Researchers measured Bi2Se3 (for Sb, 633 to 813 K) and found that its diffusion prefactor D0 is 0.0018 cm²/s. Researchers measured Mo0.06U0.94 (γ, interdiffusion, for Mo, 1123 to 1323 K) and found that its diffusion prefactor D0 is 20 cm²/s. Researchers measured CdTe (for Ag, 473 to 753 K) and found that its diffusion prefactor D0 is 0.0037 cm²/s. Researchers measured Fe0.954Ti0.046 (for Fe, 1273 to 1673 K) and found that its diffusion prefactor D0 is 0.27 cm²/s. When SiO2 (amorphous, for Si, 1373 to 1673 K) is measured, the diffusion prefactor D0 is 328 cm²/s. When NaCl (intrinsic region, for Cl) is measured, the diffusion prefactor D0 is 61 cm²/s. Researchers measured Be (polycrystal, for P, 1223 to 1513 K) and found that its diffusion prefactor D0 is 7500000 cm²/s. When Se (polycrystal, for Sn) is measured, the diffusion prefactor D0 is 4.8e-08 cm²/s. Researchers measured Ti (α, for C, 873 to 1073 K) and found that its diffusion prefactor D0 is 0.00079 cm²/s. Researchers measured Co0.1Fe0.9 (fcc, interdiffusion, for Co-Fe, 1273 to 1673 K) and found that its diffusion prefactor D0 is 0.0015 cm²/s. Researchers measured Fe2SiO4 (Fe-Mg interdiffusion, oxygen fugacity 1e-12, for Mg, along c, 1398 to 1473 K) and found that its diffusion prefactor D0 is 0.029 cm²/s. When Ni (dilute Co tracer, for Co) is measured, the diffusion prefactor D0 is 1.5 cm²/s.